Measured properties

Cr (293 K) | experimental | heat capacity 23.91 J/(mol K)